Reported measurements

Experiments find that TbB2 (hexagonal, theoretical density from lattice) has a density of 8.34 g/cm³. Experiments find that Ti3B4 (orthorhombic, theoretical (X-ray) density) has a density of 4.56 g/cm³. Experiments find that BaB2O4 (β, 298 K) has a density of 3.85 g/cm³. Experiments find that Pb7S2Br10 (hexagonal, calculated from X-ray cell) has a density of 6.817 g/cm³. Experiments find that Cu2S (Aem2, chalcocite, orthorhombic, calculated from the unit cell) has a density of 5.77 g/cm³. Experiment gives Yb (288 to 298 K) a density of 7.01 g/cm³. Experiments find that AlCl3 (298 K) has a density of 2.47 g/cm³. Experiments find that Ca3B2N4 (β, cubic, calculated from X-ray cell) has a density of 2.511 g/cm³. Experiment gives TlO1.53 (Ia-3, cubic, D5_3 type) a density of 9.68 g/cm³. Experiments find that VF3 (R-3c, 292 K) has a density of 3.36 g/cm³. Experiment gives (Na2O)6(P2O5)(V2O5)3(MoO3)15(H2O)48 (printed as specific gravity) a density of 2.4856 g/cm³. Experiment gives C (amorphous, film, tetrahedral amorphous carbon, 1000 A film, pulsed laser deposited at 11 J/cm2) a density of 2.96 g/cm³. Experiment gives Ag0.98Au0.02 (294 K) a density of 10.66 g/cm³. Experiments find that Na4Al3(SiO4)3Cl (P-43n, sodalite, specific gravity, natural mineral) has a density of 2.3 g/cm³. Experiment gives Na6Si3S8O (monoclinic, from X-ray cell) a density of 2.079 g/cm³. Experiments find that SiC (β, whisker) has a density of 3.21 g/cm³.